Measured properties

[measured] Fe (alpha (bcc), for C): activation energy of diffusion = 0.82914 eV